{"formula": "Er2(SO4)3(H2O)8 (C2/c, monoclinic, 298.15 K)", "source": "experimental", "heat capacity [J/(mol K)]": 577.3}
{"formula": "Rh (fcc, 293 K)", "source": "experimental", "heat capacity [J/(mol K)]": 24.9}
{"formula": "W (bcc)", "source": "experimental", "heat capacity [J/(mol K)]": 25.7}
{"formula": "Os (P63/mmc, hcp, 273 K)", "source": "experimental", "heat capacity [J/(mol K)]": 24.6}